Values from experiment

Researchers measured SiC (ceramic, hot-pressed, SiC > 99%) and found that its heat capacity is 32 J/(mol K). When Zn (298.15 K) is measured, the heat capacity is 25.4 J/(mol K). Researchers measured MnO2 (298 K) and found that its heat capacity is 54.24 J/(mol K). Researchers measured C (graphite, 298 K) and found that its heat capacity is 8.7 J/(mol K).